Measured properties

C76 (fullerene solid, pi+sigma plasmon) was studied experimentally, and its bulk plasmon energy equals 24.8 eV.
Mg was studied experimentally, and its bulk plasmon energy equals 10.39 eV.
As measured, Al (energy where real permittivity is zero) is found to have a bulk plasmon energy of 15.1 eV.
C (graphite, pi plus sigma electrons, in the basal plane) was studied experimentally, and its bulk plasmon energy equals 27 eV.
As measured, GaP is found to have a bulk plasmon energy of 16.6 eV.
As measured, Sn (polycrystal, β, approximate, 0.8 eV resolution) is found to have a bulk plasmon energy of 14 eV.
As measured, Mg (polycrystal) is found to have a bulk plasmon energy of 10.8 eV.
As measured, Al (film, 240 nm sheet, 50 keV electrons) is found to have a bulk plasmon energy of 14.37 eV.
As measured, Ag (film, from light emission of electron-bombarded thin film, not energy loss) is found to have a bulk plasmon energy of 3.78 eV.
As measured, Zn is found to have a bulk plasmon energy of 17.8 eV.
As measured, Te (crystalline) is found to have a bulk plasmon energy of 17.1 eV.
As measured, Cd is found to have a bulk plasmon energy of 19.2 eV.
Li was studied experimentally, and its bulk plasmon energy equals 7.1 eV.
Ni was studied experimentally, and its bulk plasmon energy equals 20.7 eV.
KI was studied experimentally, and its bulk plasmon energy equals 11.4 eV.
As measured, ZnO (P63mc, wurtzite, maximum of loss function from ellipsometry, along c) is found to have a bulk plasmon energy of 18.95 eV.
As measured, SN (film, polymeric (SN)x, low-energy plasmon lowered by interband transitions, small q, along strand axis, 298 K) is found to have a bulk plasmon energy of 2.48 eV.
As measured, SiC is found to have a bulk plasmon energy of 22.5 eV.
As measured, C (graphite, sigma + pi valence plasmon) is found to have a bulk plasmon energy of 25.2 eV.
Na was studied experimentally, and its bulk plasmon energy equals 5.75 eV.
Ag (volume plasma resonance where real permittivity crosses zero) was studied experimentally, and its bulk plasmon energy equals 3.8 eV.
As measured, MoS2 is found to have a bulk plasmon energy of 21 eV.
As measured, Cs (film, screened plasma energy, from optical measurements) is found to have a bulk plasmon energy of 2.87 eV.
Si (volume plasmon at near-zero scattering angle) was studied experimentally, and its bulk plasmon energy equals 16.9 eV.
SN (film, polymeric (SN)x, all valence electrons, epitaxial film, beam parallel to b) was studied experimentally, and its bulk plasmon energy equals 22.3 eV.
As measured, Al (volume loss, clean surface) is found to have a bulk plasmon energy of 15 eV.
As measured, BN (amorphous) is found to have a bulk plasmon energy of 24 eV.
As measured, GaAs (F-43m, zincblende, maximum of -Im(1/eps) from optical data) is found to have a bulk plasmon energy of 14.7 eV.
As measured, Ti (P63/mmc, α) is found to have a bulk plasmon energy of 17.4 eV.
As measured, InP (298 K) is found to have a bulk plasmon energy of 13.8 eV.
Al (film) was studied experimentally, and its bulk plasmon energy equals 13.9 eV.
Bi2Ru2O7 (pyrochlore, conduction-electron plasmon, approximate value) was studied experimentally, and its bulk plasmon energy equals 1.5 eV.